Reported measurements

Lu2Ir2O7 (Fd-3m, pyrochlore) | lab-measured | magnetic order antiferromagnetic
La0.58Sr0.41CoO3 (cubic perovskite, bulk sample, oxygen content nominal) | lab-measured | magnetic order ferromagnetic